Values from experiment

Q: What resistivity has been measured for Fe0.512Ni0.488 (100 K)?
A: 12.3 μΩ cm.